In (77 K) | measured | elastic constant C33 51 GPa
SiO2 (α (trigonal), 298 K) | measured | elastic constant C33 106 GPa
PbMoO4 (tetragonal, 298 K) | measured | elastic constant C33 92 GPa
Sb (298 K) | measured | elastic constant C33 45 GPa
BaSO4 (barite, 298 K) | measured | elastic constant C33 104 GPa
Zn | measured | elastic constant C33 62 GPa
NiSO4(H2O)6 (tetragonal, 298 K) | measured | elastic constant C33 29 GPa